{"formula": "MnCO3 (rhodochrosite, 298 K)", "source": "measured", "formation enthalpy [kcal/mol]": -212.4}
{"formula": "Ce2O3 (La2O3 type, 298 K)", "source": "measured", "formation enthalpy [kcal/mol]": -435.4}
{"formula": "As (γ, yellow, cubic, relative to gray alpha As, 298 K)", "source": "measured", "formation enthalpy [kcal/mol]": 3.5}
{"formula": "SnO2", "source": "measured", "formation enthalpy [kcal/mol]": -138.2}
{"formula": "Al2O3 (amorphous, 298 K)", "source": "measured", "formation enthalpy [kcal/mol]": -390}
{"formula": "KCNO (cyanate, 298 K)", "source": "measured", "formation enthalpy [kcal/mol]": -98.5}
{"formula": "FeCO3 (siderite, 298 K)", "source": "measured", "formation enthalpy [kcal/mol]": -172.4}
{"formula": "TiCl3 (298 K)", "source": "measured", "formation enthalpy [kcal/mol]": -165}
{"formula": "NaCl (Fm-3m, rock salt)", "source": "measured", "formation enthalpy [kcal/mol]": -98}
{"formula": "Cr2O3 (eskolaite, 298 K)", "source": "measured", "formation enthalpy [kcal/mol]": -272.4}
{"formula": "BaO2", "source": "measured", "formation enthalpy [kcal/mol]": -139.4}
{"formula": "NaNO2 (II)", "source": "measured", "formation enthalpy [kcal/mol]": -85.9}
{"formula": "CaSO4(H2O)0.5 (bassanite, α)", "source": "measured", "formation enthalpy [kcal/mol]": -376.6}
{"formula": "U4O9 (298 K)", "source": "measured", "formation enthalpy [kcal/mol]": -1078.8}
{"formula": "NaBr", "source": "measured", "formation enthalpy [kcal/mol]": -85.71}
{"formula": "RbF (Fm-3m, rock salt)", "source": "measured", "formation enthalpy [kcal/mol]": -131}